Reported measurements

ZnS (F-43m, sphalerite, mineral) by measurement -> static permittivity 7.8
Ga2O3 (C2/m, β) by measurement -> static permittivity 9.57
SrTiO3 (bulk value) by measurement -> static permittivity 300
MgTiO3 (298 K) by measurement -> static permittivity 17.5
BeO (typical substrate material) by measurement -> static permittivity 6.6
Nd0.5La1.5BaZnO5 (ceramic, microwave frequency) by measurement -> static permittivity 19.6
AlN (ceramic, at 1 MHz) by measurement -> static permittivity 8.8
TiO2 (at 6 GHz, ±5%, commercial grade D-100) by measurement -> static permittivity 96
CsH3(SeO3)2 (tensor component 33, at 100 kHz, 273 K) by measurement -> static permittivity 12
Ba4La2Ti4Ta6O30 (ceramic, at microwave (GHz) frequency) by measurement -> static permittivity 131.8
Pb(Zn0.333Nb0.667)0.2(Zr0.5Ti0.5)0.8O3 (ceramic, poled ceramic, tetragonal and rhombohedral phases coexist) by measurement -> static permittivity 1553
TiO2 (film, sol-gel film calcined at 600 C, approximate) by measurement -> static permittivity 60